Measured properties

When HgBr0.25I1.75 (orthorhombic) is measured, the hole mobility is 0.1 cm²/(V s).
When Ge (p-type, Ga-doped, 297 K Hall coefficient 1800 cm3/C, Hall, 77 K) is measured, the hole mobility is 14000 cm²/(V s).
When C (Fd-3m, diamond, typical moderately doped material, 300 K) is measured, the hole mobility is 2100 cm²/(V s).
When CdTe (highest value obtained, drift, 298 K) is measured, the hole mobility is 90 cm²/(V s).
Researchers measured Cu2O (p-type, undoped, prepared by thermal oxidation) and found that its hole mobility is 75 cm²/(V s).
Researchers measured PbTe (2.5e+19 carriers per cm³, p-type, Tl-doped, 0.3 at. %, Hall, 77 K) and found that its hole mobility is 1670 cm²/(V s).
When GaP (8e+14 carriers per cm³, undoped, solution-grown, usually compensated, 77 K) is measured, the hole mobility is 455 cm²/(V s).
Researchers measured AlSb (F-43m, sphalerite, 298 K) and found that its hole mobility is 550 cm²/(V s).